HgTe (F-43m, zinc blende, single value) | measured | hole mass 0.42 m_e
HgTe (F-43m, zincblende, along [100], heavy holes) | measured | hole mass 0.38 m_e
PbSe (valence band edge, single ellipsoid, units of m0, longitudinal) | measured | hole mass 0.068 m_e
GaP (F-43m, zincblende, heavy holes, 300 K) | measured | hole mass 0.57 m_e
CdTe (F-43m, zincblende, along [001], light holes) | measured | hole mass 0.16 m_e
Cu2O | measured | hole mass 0.56 m_e
CdSnAs2 (I-42d, chalcopyrite, heavy holes, 300 K) | measured | hole mass 1 m_e
PbS (conductivity (electric-susceptibility) mass, doped samples, 300 K) | measured | hole mass 0.15 m_e
ZnS (P63mc, wurtzite, 300 K) | measured | hole mass 0.7 m_e
Bi2Te3 (longitudinal, 298 K) | measured | hole mass 0.21 m_e
Ga0.47In0.53As (heavy hole, along [001]) | measured | hole mass 0.47 m_e
PbTe (averaged hole mass) | measured | hole mass 0.2 m_e